Reported measurements

When La(Fe0.80Al0.20)13 (amorphous, from T^3/2 law in 10 kOe, 4.2 K) is measured, the spin-wave stiffness is 60 meV Å².

When La0.8Sr0.2MnO3 (perovskite, 250 K) is measured, the spin-wave stiffness is 89 meV Å².

When LaCo13 (amorphous) is measured, the spin-wave stiffness is 491 meV Å².

Researchers measured Fe0.596Ge0.404 (amorphous, film, extrapolated to 0 K, 0 K) and found that its spin-wave stiffness is 101.8 meV Å².